BaZn(SeO3)2
Band gap: 3.8 eV

BaGe3
Band gap: 0 eV